- SiC (F-43m, film, (100) face, 3C, contact annealed at 800 C, grown on Si, with Pt): Schottky barrier for electrons (measured) 1.35 eV
- SiC (α, n-type, polycrystalline silicide contact, with CoSi): Schottky barrier for electrons (measured) 1.05 eV
- In0.1Ga0.9N (film, 6e+17 carriers per cm³, n-type, contact annealed at 300 C, with Ir): Schottky barrier for electrons (measured) 0.85 eV
- GaAs (sputtered contact, as-deposited, heavily doped n-type, with Mo, 298 K): Schottky barrier for electrons (measured) 0.98 eV
- InP (n-type, highest reported value, with Al, 300 K): Schottky barrier for electrons (measured) 0.5 eV
- SiO2 (amorphous, film, SiO2 electron affinity taken as 0.9 eV, with Ag): Schottky barrier for electrons (measured) 4.2 eV
- GaN ((0001) face, laterally homogeneous, image-force corrected, with Pt): Schottky barrier for electrons (measured) 1.1 eV
- GaAs (n-type, effective barrier, before plasma exposure, with Al): Schottky barrier for electrons (measured) 0.74 eV
- Si (with Ag, 300 K): Schottky barrier for electrons (measured) 0.78 eV
- Al0.15Ga0.85N (film, 1e+17 carriers per cm³, n-type, MOVPE epilayer, with Ti): Schottky barrier for electrons (measured) 0.84 eV
- GaAs (evaporated Pt contact, from first-derivative photoyield plot, with Pt): Schottky barrier for electrons (measured) 0.905 eV
- GaN (film, 8e+17 carriers per cm³, n-type, MBE, Ga face, HF vapor treated, with Pt): Schottky barrier for electrons (measured) 1.1 eV
- GaAs (film, 1e+16 carriers per cm³, MOCVD-grown GaAs, metal deposited in UHV, with Pb): Schottky barrier for electrons (measured) 0.86 eV
- Si (n-type Si, with MoSi2): Schottky barrier for electrons (measured) 0.65 eV
- Al2O3 (film, glow-discharge-grown oxide in Al-Al2O3-Al junction, higher-barrier interface, with Al): Schottky barrier for electrons (measured) 1.92 eV
- GaN (InN/GaN heterojunction, with InN, 298 K): Schottky barrier for electrons (measured) 0.94 eV
- GaAs ((110) face, n-type, clean UHV-cleaved surface, after 430 C anneal, with Au, I-V): Schottky barrier for electrons (measured) 0.8 eV
- GaAs ((110) face, n-type, UHV-cleaved, as deposited, with Au, 298 K): Schottky barrier for electrons (measured) 0.92 eV
- CdTe (low-resistivity n-type, with Pd): Schottky barrier for electrons (measured) 0.65 eV
- CdTe (low-resistivity n-type, with Au): Schottky barrier for electrons (measured) 0.6 eV
- CdS (n-type, highest reported value, with Ni, 300 K): Schottky barrier for electrons (measured) 0.45 eV
- ZnO ((000-1) face, n-type, oxygen/helium plasma-cleaned, cooled in vacuum, ideality factor 1.866, with Au): Schottky barrier for electrons (measured) 0.67 eV
- Si ((001) face, laterally homogeneous, image-force corrected, with Ir): Schottky barrier for electrons (measured) 0.92 eV
- GaAs ((100) face, 1e+18 carriers per cm³, electroless Au on Pd-activated surface, intermediate Pd submonolayer, with Au): Schottky barrier for electrons (measured) 0.88 eV
- GaAs (n-type, with Ni, 300 K): Schottky barrier for electrons (measured) 0.83 eV
- Si (n-type, highest reported value, with Al, 300 K): Schottky barrier for electrons (measured) 0.81 eV
- GaAs (n-type, with Cr): Schottky barrier for electrons (measured) 0.81 eV
- SiC (P63mc, 6H, n-type, with Ni, 300 K): Schottky barrier for electrons (measured) 1.19 eV
- GaAs (n-type, HCl:H2O cleaned, as-deposited contact, with Ag): Schottky barrier for electrons (measured) 0.88 eV
- GaN (film, n-type, unintentionally doped, HVPE-grown, with Au): Schottky barrier for electrons (measured) 0.844 eV
- GaAs (n-type, polycrystalline silicide contact, with MoSi0.7): Schottky barrier for electrons (measured) 0.7 eV
- GaN (n-type, ion sputtered and annealed, with Au): Schottky barrier for electrons (measured) 1.32 eV